- NaAlSi3O8 (at 589 nm, plagioclase, natural albite, greatest principal value): refractive index (lab-measured) 1.5391
- Na3Mn(PO4)(CO3) (at 589 nm, sidorenkite, natural sample, about 0.89 Mn per formula, least principal value): refractive index (lab-measured) 1.521